{"formula": "Ba0.6K0.4BiO3 (cubic perovskite, approximate)", "source": "lab-measured", "superconducting temperature [K]": 30}
{"formula": "Ba6Si25 (clathrate-IX)", "source": "lab-measured", "superconducting temperature [K]": 1.55}
{"formula": "Sr2RuO4 (layered tetragonal perovskite, approximate value)", "source": "lab-measured", "superconducting temperature [K]": 1.4}
{"formula": "La1.85Ca0.15CuO4 (onset, nominal oxygen content)", "source": "lab-measured", "superconducting temperature [K]": 22}
{"formula": "HgBa2CuO4 (film, Hg-1201, zero-resistance Tc, 200-300 nm film on SrTiO3)", "source": "lab-measured", "superconducting temperature [K]": 93}
{"formula": "Rh0.12Zr0.88 (cubic)", "source": "lab-measured", "superconducting temperature [K]": 11}
{"formula": "NbN0.7C0.3 (Fm-3m, B1, maximum value)", "source": "lab-measured", "superconducting temperature [K]": 17.8}
{"formula": "Ba2GdCu3O7 (orthorhombic 1-2-3 perovskite, transition midpoint; oxygen content printed as 6+x, O7 nominal)", "source": "lab-measured", "superconducting temperature [K]": 86}